compound	Curie temperature (measured) [K]
Ni50Mn35.5In14.5 (polycrystal, martensite, ribbon annealed 10 min at 1098 K)	207
La0.75Ca0.25MnO3 (film, 18O isotope exchanged)	217
La0.72Sr0.28MnO3 (approximate, stoichiometric sample)	360
Pr3Tl	11
SmMn2Ge2 (I4/mmm, ThCr2Si2 type, upper transition, antiferromagnetic between 150 and 100 K)	340
Tb (antiferromagnetic to ferromagnetic transition)	221
La0.67Ba0.22Sr0.11Mn0.9Fe0.1O3	189
Dy (ferromagnetic to helical transition)	87
Gd0.67Y0.33	211
Tb (ferromagnetic to helical antiferromagnetic transition)	221
Fe0.942Si0.058	1010
Gd5Si2Ge2 (first-order magnetostructural transition)	270
Pt0.9925Co0.0075 (polycrystal, zero field, annealed wire)	6
Fe2Cr0.96Mn0.04Al (B2 type, disordered)	385
Fe82B10Sc8 (amorphous)	390
TbCo3B2	28
Nd0.5Sr0.5MnO3 (paramagnetic insulator to ferromagnetic metal on cooling)	240
Eu2Y1Al0.9Fe4.1O12 (film, garnet)	402
SmCo12B6 (R-3m)	158
ErNi4B	12
Ni2MnGa (approximate value)	340
Fe47Ni25Si18B10 (amorphous)	595
USnIr (P-62m, Fe2P type)	25
Gd2Fe16CoN2.9 (R-3m, powder, Th2Zn17 type)	823